Experimental results

As measured, Si (acceptor, interstitial Hf, doped in melt, for Hf) is found to have a defect level below the conduction band of 0.1 eV.
As measured, C (Fd-3m, diamond, donor, optical threshold, for nitrogen pair (A aggregate)) is found to have a defect level below the conduction band of 4.05 eV.
SiC (P63mc, 4H, acceptor, for V) was studied experimentally, and its defect level below the conduction band equals 0.8 eV.
As measured, Si (minority-carrier trap, p-type Czochralski Si, for oxygen precipitate) is found to have a defect level below the conduction band of 0.22 eV.
Si (donor, CH configuration unstable above 225 K, after low temperature proton implantation, for carbon-hydrogen complex) was studied experimentally, and its defect level below the conduction band equals 0.22 eV.
As measured, SiC (P63mc, 6H, donor, for P) is found to have a defect level below the conduction band of 0.085 eV.
As measured, Ge (donor, common value for P, As and Sb, for P) is found to have a defect level below the conduction band of 0.012 eV.
As measured, GaP (donor on P site, first of two bound electrons, thermal emission activation energy, for O) is found to have a defect level below the conduction band of 0.78 eV.
As measured, GaP (donor, for O) is found to have a defect level below the conduction band of 0.896 eV.
Si (acceptor, substitutional, for Co) was studied experimentally, and its defect level below the conduction band equals 0.38 eV.
Si (acceptor, for Pt) was studied experimentally, and its defect level below the conduction band equals 0.25 eV.
As measured, Si (double donor, +/++ transition, average over thermal donor species, Czochralski Si, for oxygen-related thermal donor) is found to have a defect level below the conduction band of 0.15 eV.